For Pb₂Rh, the band gap is zero. The band gap of CeRhSi₃ is 0 eV, as it is metallic. CeRh₃ is metallic, so its band gap is 0 eV. URhGa is a metal, with no band gap.